Experimental results

[experimental] Cu0.9254Au0.0746 (273 K): resistivity = 5.15 μΩ cm
[experimental] Cu0.256Au0.744 (alloy, 10 wt% Cu, 293 K): resistivity = 10.86 μΩ cm
[experimental] Ag0.798Pd0.202: resistivity = 11.1 μΩ cm
[experimental] Co (ideal, residual resistivity subtracted, 250 K): resistivity = 4.5 μΩ cm
[experimental] Zr (approximate value, 273 K): resistivity = 41 μΩ cm
[experimental] Ag0.965Mg0.035 (0.82 wt% Mg, 298 K): resistivity = 3.41 μΩ cm
[experimental] Ga (polycrystal, 293 K): resistivity = 15.05 μΩ cm
[experimental] Pt (99.99% pure, 298 K): resistivity = 10.6 μΩ cm
[experimental] Cu0.993Zn0.007 (273 K): resistivity = 1.833 μΩ cm
[experimental] Al (Fm-3m, fcc, ideal resistivity, impurity part subtracted, 273.15 K): resistivity = 2.5 μΩ cm
[experimental] YBa2Cu3O6.9 (normal state, Tc 89.7 K, in the basal plane, 280 K): resistivity = 400 μΩ cm
[experimental] Al (400 K): resistivity = 3.64 μΩ cm
[experimental] CrRh2Te4 (C2/m, Cr3S4 type, 298 K): resistivity = 1000 μΩ cm
[experimental] Ta (bcc, 298 K): resistivity = 12 μΩ cm
[experimental] Po (273 K): resistivity = 43 μΩ cm
[experimental] Th (Ca-reduced metal, 293 K): resistivity = 13 μΩ cm